Reported measurements

When CrF2 (distorted rutile, monoclinic) is measured, the Néel temperature is 53 K.

Researchers measured YBa2Cu2.8Co0.2O6.45 (powder, Cu2 plane-site ordering) and found that its Néel temperature is 415 K.

When DyPd2Si2 is measured, the Néel temperature is 6 K.

Researchers measured Sm0.1Ca0.9MnO3 (Pnma, ceramic, orthorhombic perovskite, G-type AFM with coexisting ferromagnetic component) and found that its Néel temperature is 115 K.

Researchers measured CoCs3Cl5 and found that its Néel temperature is 0.53 K.

When SmMnO3 (perovskite) is measured, the Néel temperature is 60 K.

When CoCO3 (canted antiferromagnet with weak ferromagnetism) is measured, the Néel temperature is 17.5 K.

When PrNi2As2 (HT) is measured, the Néel temperature is 9.5 K.

Researchers measured HoNiGe (Pnma, TiNiSi type) and found that its Néel temperature is 2.75 K.

When CeCu2Si2 (spin-density-wave A phase) is measured, the Néel temperature is 0.7 K.

When Dy (P63/mmc, hcp, paramagnetic to helical) is measured, the Néel temperature is 179 K.

Researchers measured CsCoCl3 (P63/mmc, CsNiCl3 type, upper of two magnetic transitions) and found that its Néel temperature is 20.8 K.

When GdC2 is measured, the Néel temperature is 42 K.

When CuBrBa2Nb3O10 (P4/mmm) is measured, the Néel temperature is 5 K.

Researchers measured NH4MnF4 (powder, weak ferromagnetism below TN) and found that its Néel temperature is 10 K.

When Eu3In2P4 (possibly canted; saturates at about 1 T) is measured, the Néel temperature is 14.5 K.

Researchers measured TmMnO3 (perovskite, onset of spin density wave order) and found that its Néel temperature is 42 K.

When V2O3 (approximate, first-order transition to paramagnetic metal) is measured, the Néel temperature is 160 K.

Researchers measured Gd0.42Dy0.58 (apparent) and found that its Néel temperature is 216.6 K.

When BaYCuFeO5 (double perovskite, oxygen content 5+delta) is measured, the Néel temperature is 450 K.

Researchers measured KMnF3 (P4/mbm, tetragonal) and found that its Néel temperature is 88 K.

When Fe0.99O is measured, the Néel temperature is 197 K.

Researchers measured EuTiO3 (perovskite) and found that its Néel temperature is 5.3 K.

When DyMnO3 (Mn sublattice) is measured, the Néel temperature is 38 K.

When Gd3Pd4 (R-3, Pu3Pd4 type) is measured, the Néel temperature is 18 K.

Researchers measured TmFeO3 and found that its Néel temperature is 630 K.

Researchers measured Ba3CoSb2O9 (zero field) and found that its Néel temperature is 3.8 K.

When ErAu2 (I4/mmm) is measured, the Néel temperature is 6.7 K.

When La1.5Ca0.5Co0.97Cr0.03O4 (nominal composition) is measured, the Néel temperature is 52 K.

Researchers measured YFeO3 and found that its Néel temperature is 650 K.

Researchers measured YMnO3 (film, hexagonal, strain-relaxed regions of oxygen-deficient film on Al2O3, coexisting with ferromagnetic phase) and found that its Néel temperature is 36 K.

When TbCrO3 (N1, uppermost transition) is measured, the Néel temperature is 158 K.